Researchers measured KMg3AlSi3O10(OH)2 (phlogopite, cylindrical diffusion geometry, for Ar) and found that its activation energy of diffusion is 58 kcal/mol.

Researchers measured U (polycrystal, gamma, for Nb, 1064 to 1375 K) and found that its activation energy of diffusion is 39.65 kcal/mol.